Reported measurements

Measurements on GaP yield a refractive index of 3.4.
By experiment, one obtains for ZnS (wavelengths 0.88-5 mm) a refractive index of 2.9.
By experiment, one obtains for In2O3 (Ia-3, at 500 nm, cubic bixbyite) a refractive index of 2.1.
By experiment, one obtains for Be2SiO4 (at 589 nm, phenazite, along c) a refractive index of 1.7.
Measurements on LiF (at 82.11 nm) yield a refractive index of 1.1.
Measurements on CaMgAsO4F (at 589 nm, tilasite, middle principal value) yield a refractive index of 1.7.
By experiment, one obtains for Y2O3 (at 589 nm, 7-coordinate polymorph) a refractive index of 2.
By experiment, one obtains for CaV2O6(H2O)4 (at 589 nm, rossite, middle principal value) a refractive index of 1.8.
By experiment, one obtains for SrSiO3 (at 589 nm, pseudohexagonal, greatest principal value) a refractive index of 1.6.
By experiment, one obtains for LiF (at 700 nm) a refractive index of 1.4.
Measurements on Cu3(IO3)6(H2O)2 (at 589 nm, greatest principal value) yield a refractive index of 2.
By experiment, one obtains for Cs2SO4 (at 589 nm, orthorhombic, least principal value, 298 K) a refractive index of 1.6.